[measured] Rb2Zn(SO4)2(H2O)6 (at 656 nm, monoclinic, greatest principal value): refractive index = 1.5
[measured] Fe (film, at 589 nm, electrolytically deposited): refractive index = 2.7
[measured] CoSeO4(H2O)6 (at 589 nm): refractive index = 1.5
[measured] KCa2AlSi7O17(OH)2(H2O)6 (Pmn21, at 589 nm, hydrodelhayelite, greatest principal value): refractive index = 1.5
[measured] Li2CO3 (C2/c, at 589 nm, zabuyelite, least principal value): refractive index = 1.4
[measured] LiAlSi4O10 (at 589 nm, petalite, natural crystal, middle principal value): refractive index = 1.5
[measured] Mg3(OH)2(Si2O5)2 (at 589 nm, greatest principal value): refractive index = 1.6
[measured] Na0.702Ca0.298Al1.298Si2.702O8 (at 589 nm, plagioclase (oligoclase), high-temperature, least principal value): refractive index = 1.5
[measured] CsAlSi2O6 (at 589 nm, isometric): refractive index = 1.5
[measured] ZrO2 (film, evaporated film): refractive index = 2.1
[measured] Ca(UO2)2(AsO4)2(H2O)8 (at 589 nm, biaxial form, middle principal value): refractive index = 1.6
[measured] YVO4 (I41/amd, at 1064 nm, Nd-doped laser crystal, along c): refractive index = 2.2
[measured] Ca2Ni(AsO4)2(H2O)2 (at 589 nm, middle principal value): refractive index = 1.7
[measured] KHSi2O5 (at 589 nm, orthorhombic, greatest principal value): refractive index = 1.5
[measured] RbBr (cubic): refractive index = 1.6
[measured] Cu2(AsO4)(OH) (at 589 nm, olivenite, natural, Tintic, middle principal value): refractive index = 1.8